Measured properties

Experiment gives RbYbP2O7 (NaFeP2O7 (I) type) a monoclinic angle β of 105.44 °.
Experiment gives Na2O2(H2O)8 (monoclinic) a monoclinic angle β of 110.52 °.
Experiments find that NaCa2Mg4FeAl2Si6O22(OH)2 (magnesio-hastingsite, 298 K) has a monoclinic angle β of 105.1 °.
Experiments find that Se1.1S6.9 (γ-sulphur type) has a monoclinic angle β of 123.9 °.
Experiment gives (Ni0.70Mn0.30)3(PO4)2 (sarcopside) a monoclinic angle β of 90.82 °.
Experiment gives K2ThO3 (monoclinic, monoclinic cell, pseudo-hexagonal) a monoclinic angle β of 99.4 °.
Experiments find that Na8Si4Te10 (monoclinic) has a monoclinic angle β of 99.22 °.
Experiments find that Ba5(H2O)32Zn5SnSe4(SnSe4)4 (monoclinic) has a monoclinic angle β of 106.59 °.
Experiment gives LiAlSi4O10 (petalite) a monoclinic angle β of 113 °.
Experiment gives Pb3SiAl10O20 (I2/m setting) a monoclinic angle β of 90 °.
Experiments find that Ti3O5 (β (monoclinic), 298 K) has a monoclinic angle β of 90.75 °.
Experiments find that Al2O3 (θ) has a monoclinic angle β of 104 °.
Experiment gives Sr3Al2As4 (monoclinic, 200 K) a monoclinic angle β of 90.457 °.
Experiment gives BaAl2Si2O8 (celsian) a monoclinic angle β of 115.08 °.
Experiment gives BaMnF5(H2O) a monoclinic angle β of 111.17 °.
Experiment gives TaS3 (monoclinic) a monoclinic angle β of 109.99 °.
Experiments find that MgSrB2O5 has a monoclinic angle β of 102.81 °.
Experiment gives YOOH a monoclinic angle β of 109.1 °.
Experiments find that MgSiO3 (low-clinoenstatite, acute-angle setting) has a monoclinic angle β of 71.65 °.
Experiment gives K2EuSiSe5 (monoclinic, 171 K) a monoclinic angle β of 91.583 °.
Experiment gives Al2Ge2O7 a monoclinic angle β of 110.62 °.
Experiments find that U3F12(H2O) has a monoclinic angle β of 128.79 °.
Experiments find that Ba0.5Sr0.5CO3 (powder, δ (monoclinic, metastable)) has a monoclinic angle β of 109.79 °.
Experiments find that CaB3O5(OH) (fabianite) has a monoclinic angle β of 113.4 °.
Experiment gives Ca2ZnGe1.25Si0.75O7 (P21/n setting) a monoclinic angle β of 114.03 °.
Experiment gives Ge(TeO3)2 (monoclinic) a monoclinic angle β of 91.66 °.
Experiments find that Pb10Bi3As3S19 (kirkiite) has a monoclinic angle β of 119.7 °.
Experiment gives Zr(HAsO4)2(H2O) (α-ZrP type, monoclinic) a monoclinic angle β of 111.3 °.
Experiments find that Cd4GeSe6 (monoclinic) has a monoclinic angle β of 109.82 °.
Experiment gives Sm2(OH)4SO4(H2O)2 (powder) a monoclinic angle β of 90.208 °.
Experiment gives Bi2P4O13 a monoclinic angle β of 106.5 °.
Experiments find that KMg3AlSi3O10(OH)2 (phlogopite-1M, 298 K) has a monoclinic angle β of 100.2 °.